## W (physisorption, small fractional coverage, for Xe)
Experimental results
heat of adsorption: 35 kJ/mol

## C (powder, graphite, isosteric, zero coverage, graphitized carbon black (Carbopack C), for C4H10)
Experimental results
heat of adsorption: 34.4 kJ/mol

## C (graphite, for Ne)
Experimental results
heat of adsorption: 3.1 kJ/mol

## Sm2O3 (for CH4)
Experimental results
heat of adsorption: 5 kJ/mol

## Nb (standard enthalpy, third-law analysis assuming mobile adsorption, for Bk, 1722 K)
Experimental results
heat of adsorption: 388 kJ/mol

## SiO2 (powder, isosteric, zero-coverage limit, catalyst powder surface, for CHCl3, 353.7 to 380.1 K)
Experimental results
heat of adsorption: 29.33 kJ/mol

## Pt ((111) face, molecular, initial, weaker of two states listed, for O2)
Experimental results
heat of adsorption: 11.6 kJ/mol

## Ge (for Ar)
Experimental results
heat of adsorption: 13.8 kJ/mol

## W (physisorption on tungsten filament, for Xe)
Experimental results
heat of adsorption: 35 kJ/mol

## Pd ((110) face, flat surface, for Xe)
Experimental results
heat of adsorption: 41 kJ/mol

## Fe (for Ar)
Experimental results
heat of adsorption: 13.7 kJ/mol

## Ag (dissociative, for O2)
Experimental results
heat of adsorption: 175 kJ/mol